By experiment, one obtains for MnCl2 (298 K) a formation enthalpy of -112.3 kcal/mol.

By experiment, one obtains for BeB4 (298 K) a formation enthalpy of -20.8 kcal/mol.